Experimental results

Q: What melting point has been measured for BaH2 (PbCl2 type, approximate)?
A: 1200 °C.